Reported measurements

Researchers measured UO2 (97% dense) and found that its Vickers hardness is 600 kgf/mm². Researchers measured SiO2 (quartz, bulk mean at higher loads, fine polish 0.25-1 um) and found that its Vickers hardness is 1059 kgf/mm². Researchers measured Au (polycrystal, wrought, 99.99% pure, 45% elongation) and found that its Vickers hardness is 25 kgf/mm². When Mo0.975Pt0.025 (300 K) is measured, the Vickers hardness is 476 kgf/mm². When Zn is measured, the Vickers hardness is 42 kgf/mm². Researchers measured Ag and found that its Vickers hardness is 26 kgf/mm². When Nb (polycrystal, HV 0.2, sintered, cross-rolled to 0.25 mm, annealed 1170 °C 35 min) is measured, the Vickers hardness is 83 kgf/mm². When VC (Fm-3m, NaCl type) is measured, the Vickers hardness is 2100 kgf/mm².